Experiments find that Cu2GeTe3 (ZnS type) has a melting point of 504 °C.
Experiment gives Pt (approximate, rounded value) a melting point of 1800 °C.
Experiments find that Mn has a melting point of 1250 °C.
Experiments find that BaMg4 (incongruent) has a melting point of 598 °C.